{"formula": "InN (P63mc, wurtzite)", "source": "experimental", "zone-centre TO phonon [meV]": 59}
{"formula": "InSb (300 K)", "source": "experimental", "zone-centre TO phonon [meV]": 23}
{"formula": "GaAs (F-43m, zincblende)", "source": "experimental", "zone-centre TO phonon [meV]": 33}
{"formula": "InAs0.2Sb0.8 (polycrystal, TO2 of two modes, 300 K)", "source": "experimental", "zone-centre TO phonon [meV]": 23}